Reported measurements

- NdFe2Si2 (for Nd): ordered moment (experimental) 3.1 μB
- Lu2Fe14B (P42/mnm, 8j1 site, for Fe, 77 K): ordered moment (experimental) 3.6 μB
- Er0.95Th0.05 (P63/mmc, hcp, basal-plane component of conical structure, for Er, in the basal plane, 4.2 K): ordered moment (experimental) 1.7 μB
- Ca2CuO2Cl2 (for Cu): ordered moment (experimental) 0.25 μB
- LuCrO3 (Pnma, for Cr, 4.2 K): ordered moment (experimental) 2.51 μB
- Mn3Si (Fm-3m, DO3, B site, for Mn): ordered moment (experimental) 1.72 μB
- FePd (P4/mmm, CuAuI type, for Pd): ordered moment (experimental) 0.35 μB
- NaMnSb (P4/nmm, PbFCl type, extrapolated to 0 K, for Mn): ordered moment (experimental) 4.08 μB
- BaCoF4 (Cmc21, for Co, 4.7 K): ordered moment (experimental) 3.4 μB
- PrBa2Cu3O6.92 (Cu2 site, saturation, for Cu): ordered moment (experimental) 0.58 μB
- FePt (chemically ordered, for Fe): ordered moment (experimental) 2.8 μB
- Ni3Fe (ordered alloy, order about 0.9 assumed, for Ni): ordered moment (experimental) 0.62 μB